## CsFeF4(H2O)2 (I2/a setting, 298 K)
Measured results
monoclinic angle β: 104.73 °

## LiTa3O8 (L (low-temperature))
Measured results
monoclinic angle β: 107.2 °

## FeSO4(H2O)4 (rozenite)
Measured results
monoclinic angle β: 90.26 °

## MgWO4
Measured results
monoclinic angle β: 89.32 °

## K2Hg3Ge2S8 (monoclinic)
Measured results
monoclinic angle β: 94.637 °

## VO2 (monoclinic)
Measured results
monoclinic angle β: 122.18 °

## Na2V2(PO4)3 (monoclinic)
Measured results
monoclinic angle β: 126.28 °

## Cs2Pd3S4
Measured results
monoclinic angle β: 120.6 °

## Ba7CuFe6F34
Measured results
monoclinic angle β: 101.47 °

## KInSnSe4 (β, monoclinic)
Measured results
monoclinic angle β: 98.149 °

## NbSe3 (NbSe3 type, monoclinic)
Measured results
monoclinic angle β: 109.5 °

## Ca2B4O4(OH)7Cl(H2O)7 (hydrochlorborite)
Measured results
monoclinic angle β: 96.71 °